| Compound | Bandgap (eV) |
|---|---|
| B2Ir3La | 0 |
| La2S3 | 2.8 |